Reported measurements

## Tb3Fe5O12 (garnet, site C1, for Tb, 208 K)
Measured results
ordered moment: 1.7 μB

## FeNi3 (for Fe)
Measured results
ordered moment: 2.9 μB

## Fe2As (P4/nmm, Cu2Sb type, site M(II), for Fe)
Measured results
ordered moment: 2 μB

## MnAs (P63/mmc, powder, NiAs type, magnetic form factor extrapolated to zero scattering vector, for Mn, 130 K)
Measured results
ordered moment: 3.5 μB

## MnF2 (tetragonal, for Mn)
Measured results
ordered moment: 5 μB

## ErMn2Ge2 (for Mn)
Measured results
ordered moment: 2.3 μB

## Tm (4 up 3 down antiphase structure, for Tm, 4.2 K)
Measured results
ordered moment: 7 μB

## Cr (bcc, maximum of spin density wave, for Cr)
Measured results
ordered moment: 0.6 μB

## CrF2 (P21/c, for Cr, 4.2 K)
Measured results
ordered moment: 4 μB

## Nd2Fe14BH4 (P42/mnm, 16k1 site, for Fe, 300 K)
Measured results
ordered moment: 2.2 μB

## Fe2As (site I, for Fe)
Measured results
ordered moment: 1 μB

## ErNiGe (Pnma, TiNiSi type, for Er)
Measured results
ordered moment: 9.1 μB